{"formula": "Cs0.5Rb0.5 (minimum of solid-solution melting curve)", "source": "experimental", "melting point [°C]": 9}
{"formula": "SmPO4", "source": "experimental", "melting point [°C]": 1916}
{"formula": "SiB6 (orthorhombic)", "source": "experimental", "melting point [°C]": 1950}
{"formula": "MgO", "source": "experimental", "melting point [°C]": 2830}
{"formula": "ZrO2 (cubic, stabilised)", "source": "experimental", "melting point [°C]": 2715}
{"formula": "MnO (cubic)", "source": "experimental", "melting point [°C]": 1839}
{"formula": "NaNH2", "source": "experimental", "melting point [°C]": 210}
{"formula": "Ag0.899Pd0.101 (melting point or solidus)", "source": "experimental", "melting point [°C]": 1000}